Measured properties

| composition | activation energy of ionic conduction [eV], experimental |
|---|---|
| LiBr (polycrystal, 303 to 573 K) | 0.56 |
| HUO2AsO4(H2O)4 (proton conduction, hydrated, for H) | 0.27 |
| BaWO4 (at least partly ionic; lower range, probably extrinsic, 1103 to 1253 K) | 0.86 |
| Na2Ca3Si6O16 (polycrystal, effective activation energy, for Na) | 1.4 |
| Ce0.89La0.22O2.11 (fluorite, 11 mol% La2O3 in CeO2, for O) | 0.91 |
| LiN3 (powder, pressed powder, 445 to 553 K) | 1.9 |
| AgCl (interstitial contribution, for Ag, 323 to 523 K) | 0.78 |
| Pb0.97Y0.03SnF4.03 (polycrystal, below the inflection at 435-475 K, from σT Arrhenius plot, for F) | 0.48 |
| CeO1.95 (fluorite, Arrhenius energy for anion transport, for O, 873 to 1373 K) | 0.3 |
| LiCl (753 to 843 K) | 1.5 |
| SrF2 (723 to 1373 K) | 1.4 |
| LaAlO3 (Ca-doped, 0.27-0.8% Ca on La site, oxide-ion migration, for O) | 0.74 |